Values from experiment

## Cu2O (Pn-3m, cubic)
Lab-measured results
unit cell: a = 4.26 Å

## NH4F (hP4)
Lab-measured results
unit cell: a = 4.44 Å

## Ga2S3 (β, B4, form above 550 C)
Lab-measured results
unit cell: a = 3.7 Å, c = 6.04 Å

## Ca10(PO4)6F2 (apatite)
Lab-measured results
unit cell: c = 6.871 Å

## Zn3Pb3TeP2O14 (trigonal)
Lab-measured results
unit cell: a = 8.386 Å

## BaBe2(PO4)2 (P6/mmm, minjiangite)
Lab-measured results
unit cell: a = 5.028 Å, c = 7.466 Å

## Pb4Sm6Si6O24(OH)2 (apatite, hydrothermally synthesized)
Lab-measured results
unit cell: a = 9.74 Å, c = 7.05 Å

## BaAl2Si2O8 (paracelsian, 298 K)
Lab-measured results
unit cell: a = 8.58 Å, b = 9.583 Å, c = 9.08 Å

## Sr3Al2O6 (Pa-3, cubic)
Lab-measured results
unit cell: a = 15.856 Å

## Yb2V2O7 (Fd-3m, cubic)
Lab-measured results
unit cell: a = 9.935 Å

## Th0.56Na0.44B6 (cubic solid solution)
Lab-measured results
unit cell: a = 4.127 Å

## UN2 (Fm-3m, fluorite type)
Lab-measured results
unit cell: a = 5.32 Å